- GaAs (at 10600 nm, laser-induced, optical field): breakdown field (lab-measured) 1.4 MV/cm
- KBr (at liquid air temperature): breakdown field (lab-measured) 0.25 MV/cm
- GaN (298 K): breakdown field (lab-measured) 3.75 MV/cm
- SiO2 (amorphous, film, deposited from TEOS, not thermally grown): breakdown field (lab-measured) 10 MV/cm
- BaTiO3 (polycrystal, 0.02 cm thick, 298 K): breakdown field (lab-measured) 0.12 MV/cm
- Ga2O3 (film, thermally oxidized layer): breakdown field (lab-measured) 3.85 MV/cm
- Si3N4 (amorphous, film, LPCVD at 700-800 C, 4-8 mol% H): breakdown field (lab-measured) 10 MV/cm
- GaAs (donor doping 1e17 cm-3): breakdown field (lab-measured) 0.6 MV/cm
- SiO2 (amorphous, film, 500 nm thermal oxide on n-type Si, Ag electrodes, mean of many devices, 298 K): breakdown field (lab-measured) 6.7 MV/cm
- SiC (P63mc, 4H, doping-dependent, in the basal plane, 298 K): breakdown field (lab-measured) 2.2 MV/cm
- NaCl (d.c., 298 K): breakdown field (lab-measured) 1.5 MV/cm
- Si (undoped, 298 K): breakdown field (lab-measured) 0.3 MV/cm